Laboratory data

- Si (amorphous, film, hydrogenated a-Si:H, helium-diluted silane PECVD at 210 C, Tauc plot): optical gap (lab-measured) 1.57 eV
- SnO2 (film, 5e+20 carriers per cm³, F-doped, CVD film): optical gap (lab-measured) 3.8 eV
- TiO2 (photocatalyst material): optical gap (lab-measured) 3.24 eV
- TiO2 (I41/amd, film, anatase, doped with 2.44 at% Mo, annealed at 400 °C): optical gap (lab-measured) 3.17 eV